{"formula": "CuGaS2 (film, chalcopyrite, direct; annealed at 600 C, optical absorption)", "source": "lab-measured", "optical gap [eV]": 2.49}